The band gap is 0 eV for plutonium phosphide (PuP) and 1.73 eV for tin hexaselenohypodiphosphate.